Reported measurements

W (polycrystal, 2073 K) | lab-measured | work function 4.7 eV
Au | lab-measured | work function 5.31 eV